Researchers measured HoBa2Cu3O6.77 (Ho ordering) and found that its magnetic order is antiferromagnetic.
Researchers measured Ir0.2Mn0.8 (fct) and found that its magnetic order is antiferromagnetic.
When Fe2O3 (α) is measured, the magnetic order is antiferromagnetic.
Researchers measured TbTiO3 (Pnma) and found that its magnetic order is ferrimagnetic.
Researchers measured MnS2 (Pa-3, hauerite (pyrite type), third kind ordering, 4.2 K) and found that its magnetic order is antiferromagnetic.
Researchers measured YFe4Al8 (coexisting with spin-glass state) and found that its magnetic order is antiferromagnetic.
Researchers measured TlFeSe2 and found that its magnetic order is antiferromagnetic.
Researchers measured CuCr2O4 (spinel, Yafet-Kittel type) and found that its magnetic order is ferrimagnetic.